{"formula": "Mo (293 K)", "source": "measured", "Young's modulus [GPa]": 325}
{"formula": "MgO (computed from measured single-crystal elastic constants, along [111], 298 K)", "source": "measured", "Young's modulus [GPa]": 348.9}
{"formula": "Au (microscale structure)", "source": "measured", "Young's modulus [GPa]": 70}
{"formula": "Ti (hexagonal, along c)", "source": "measured", "Young's modulus [GPa]": 144}
{"formula": "Sn (polycrystal, self-annealed, fine grain, 298 K)", "source": "measured", "Young's modulus [GPa]": 44.3}
{"formula": "WC (ceramic, typical value)", "source": "measured", "Young's modulus [GPa]": 640}
{"formula": "Bi2O2Se", "source": "measured", "Young's modulus [GPa]": 59.9}
{"formula": "Si3N4 (ceramic, hot pressed with sintering additive, 0% porosity)", "source": "measured", "Young's modulus [GPa]": 310}
{"formula": "Cu (film, electrodeposited, sulfate bath)", "source": "measured", "Young's modulus [GPa]": 108}
{"formula": "Si3N4 (ceramic)", "source": "measured", "Young's modulus [GPa]": 310.2}
{"formula": "Al2O3 (ceramic, dense, fine-grained, approximate)", "source": "measured", "Young's modulus [GPa]": 400}
{"formula": "Ni (commercially pure nickel (Ni 200), 573 K)", "source": "measured", "Young's modulus [GPa]": 190}
{"formula": "Si3N4 (film)", "source": "measured", "Young's modulus [GPa]": 257}
{"formula": "Ru (P63/mmc, hcp)", "source": "measured", "Young's modulus [GPa]": 431.49}
{"formula": "Al2O3 (ceramic, 99.8% alumina, average of commercial grades)", "source": "measured", "Young's modulus [GPa]": 386}
{"formula": "TiO2 (amorphous, film, reactive ion plated, 499 nm thick, 150 C substrate)", "source": "measured", "Young's modulus [GPa]": 144}
{"formula": "Co78Si10B12 (amorphous)", "source": "measured", "Young's modulus [GPa]": 88}
{"formula": "Ni (annealed, 99.9% Ni)", "source": "measured", "Young's modulus [GPa]": 200}
{"formula": "TlCl (Pm-3m)", "source": "measured", "Young's modulus [GPa]": 24}
{"formula": "ZrSiO4 (I41/amd, zircon, 298 K)", "source": "measured", "Young's modulus [GPa]": 230}
{"formula": "CdTe (F-43m, zincblende, on (111) plane, along in (111) plane)", "source": "measured", "Young's modulus [GPa]": 40}
{"formula": "Si (film, polycrystalline film, 1.9 um thick)", "source": "measured", "Young's modulus [GPa]": 132}
{"formula": "PbTe (Fm-3m, NaCl type, along [111], 298 K)", "source": "measured", "Young's modulus [GPa]": 36.3}
{"formula": "Be", "source": "measured", "Young's modulus [GPa]": 269}